Hg0.83Cd0.17Te (optical absorption, 298 K) by measurement -> band gap 0.12 eV
CuInS2 (I-42d, film, chalcopyrite, Cu/In ratio 0.99, p-type) by measurement -> band gap 1.53 eV
GaAs (F-43m, zincblende, direct, high purity, 298 K) by measurement -> band gap 1.42 eV
Na2KSb (lightly cesiated, p-type) by measurement -> band gap 1.0 eV
Cu2CdSnSe4 (tetragonal) by measurement -> band gap 0.96 eV
ZnO (from exciton A series limit, exciton reflection spectra, 1.2 K) by measurement -> band gap 3.44 eV
NiS2 (vaesite) by measurement -> band gap 0.3 eV
InN by measurement -> band gap 0.67 eV
LiF by measurement -> band gap 14.0 eV
ZnSiP2 (pseudodirect, reflectance spectra, 300 K) by measurement -> band gap 2.08 eV
Ag0.03Mn0.40Cd0.60S by measurement -> band gap 2.59 eV
CuInSe2 by measurement -> band gap 0.99 eV
AgBr (indirect) by measurement -> band gap 2.69 eV
GaSb (low-temperature (0 K) value, listed with Varshni parameters) by measurement -> band gap 0.81 eV
SiC (β, indirect, 300 K) by measurement -> band gap 2.3 eV
YScO3 (amorphous, film) by measurement -> band gap 6.0 eV
InSb (intrinsic, 300 K) by measurement -> band gap 0.17 eV
Al2O3 (approximate) by measurement -> band gap 8.8 eV
Bi2MoO6 by measurement -> band gap 2.6 eV
GaP (F-43m, zincblende, indirect, 300 K) by measurement -> band gap 2.26 eV
GaN (P63mc, powder, wurtzite, optical, 293 K) by measurement -> band gap 3.25 eV
BiOIO3 by measurement -> band gap 3.2 eV
V2O5 by measurement -> band gap 2.0 eV
CdSe (cubic, 300 K) by measurement -> band gap 1.7 eV